Reported measurements

composition & method & heat of fusion [kJ/mol] \\
\hline
MgCl2(H2O)6 (C2/m, bischofite, melts with decomposition) & experiment & 34.3 \\
P (white) & experiment & 0.623 \\
Ag & experiment & 11.43 \\
V & experiment & 21 \\
Sm & experiment & 8.61 \\
Pd & experiment & 16.74 \\
K4P2O7 & experiment & 58.58 \\
In & experiment & 3.265 \\
AgBr & experiment & 8.8 \\
FeCl3 (R-3, melts with decomposition) & experiment & 43.1 \\
Mg2Si & experiment & 85.8 \\
PdCl2 & experiment & 18.4 \\